SnCu₅
Gap: 0 eV

NaInSnS₄
Gap: 2.4 eV